Experimental results

formula & method & density [g/cm³] \\
\hline
H2MoO4(H2O)1 (given as specific gravity) & experiment & 3.124 \\
Ag2CO3 (given as specific gravity) & experiment & 6.077 \\
LiBH4 & experiment & 0.666 \\
Bi12GeO20 (I23, theoretical density from X-ray cell) & experiment & 9.222 \\